Reported measurements

## SiO2 (amorphous, for Fe)
Experimental results
diffusion prefactor D0: 4e-08 cm²/s

## Th (polycrystal, α, for Th, 963 to 1183 K)
Experimental results
diffusion prefactor D0: 395 cm²/s

## Pt (polycrystal, for Co, 1023 to 1323 K)
Experimental results
diffusion prefactor D0: 19.6 cm²/s

## Ge (interstitial, for Fe)
Experimental results
diffusion prefactor D0: 0.1 cm²/s

## Ta (dilute limit, for T)
Experimental results
diffusion prefactor D0: 0.00037 cm²/s

## CoO (for Co, 1240 to 1810 K)
Experimental results
diffusion prefactor D0: 0.005 cm²/s

## Si (for In, along [111], 1378 to 1633 K)
Experimental results
diffusion prefactor D0: 16.5 cm²/s

## K (for Au, 279 to 326 K)
Experimental results
diffusion prefactor D0: 0.0013 cm²/s

## Ti (Im-3m, β, for Ni, 1173 to 1523 K)
Experimental results
diffusion prefactor D0: 0.0092 cm²/s

## Na2Si3O7 (amorphous, glass, self-diffusion, for Na, 523 to 723 K)
Experimental results
diffusion prefactor D0: 0.000819 cm²/s

## UO2 (polycrystal, for Th, 1473 to 1773 K)
Experimental results
diffusion prefactor D0: 0.16 cm²/s

## AgCl (Fm-3m, NaCl type, for Ag, 423 to 623 K)
Experimental results
diffusion prefactor D0: 1.46 cm²/s

## Ni (fcc, for C)
Experimental results
diffusion prefactor D0: 0.08 cm²/s

## Ge (for Bi)
Experimental results
diffusion prefactor D0: 4.7 cm²/s

## Ni0.5001Ga0.4999 (polycrystal, for Ni, 1083 to 1384 K)
Experimental results
diffusion prefactor D0: 0.001 cm²/s

## KAl3Si3O10(OH)2 (muscovite, for Ar)
Experimental results
diffusion prefactor D0: 0.033 cm²/s

## InSb (concentration dependence not accounted for, for Cd)
Experimental results
diffusion prefactor D0: 1.26 cm²/s

## Ni0.566Cu0.434 (for Cu, 1258 to 1483 K)
Experimental results
diffusion prefactor D0: 2.3 cm²/s

## CaAl2Si4O12(H2O)6 (chabazite, molecular water in zeolite pores, for H2O)
Experimental results
diffusion prefactor D0: 0.12 cm²/s

## KCl (for He, 353 to 523 K)
Experimental results
diffusion prefactor D0: 0.035 cm²/s

## Pb (150 C to melting point, for Cd)
Experimental results
diffusion prefactor D0: 0.41 cm²/s

## Fe2O3 (for Fe, 1203 to 1543 K)
Experimental results
diffusion prefactor D0: 40000 cm²/s

## Mo (for Nb)
Experimental results
diffusion prefactor D0: 14 cm²/s

## TlCl (for Cl, 543 to 693 K)
Experimental results
diffusion prefactor D0: 0.031 cm²/s

## GaSb (labelled I of two, for Fe, 773 to 923 K)
Experimental results
diffusion prefactor D0: 0.05 cm²/s

## Ag0.9979Pb0.0021 (for Ag, 873 to 1073 K)
Experimental results
diffusion prefactor D0: 0.22 cm²/s

## Nb0.31Ti0.69 (polycrystal, for Nb, 1323 to 2073 K)
Experimental results
diffusion prefactor D0: 0.009 cm²/s

## La (polycrystal, β, for C, 723 to 1128 K)
Experimental results
diffusion prefactor D0: 0.0041 cm²/s

## Al (mono-vacancy contribution only, di-vacancy part separated, for Al)
Experimental results
diffusion prefactor D0: 0.037 cm²/s

## Ti (α, N composition range varies with temperature, for N, 1623 to 1973 K)
Experimental results
diffusion prefactor D0: 0.2 cm²/s

## Al0.995Ag0.005 (chemical interdiffusion coefficient, for Ag, 773 to 868 K)
Experimental results
diffusion prefactor D0: 0.21 cm²/s

## Ti (polycrystal, β, first of two listed Arrhenius terms, for Fe, 1173 to 1873 K)
Experimental results
diffusion prefactor D0: 0.0078 cm²/s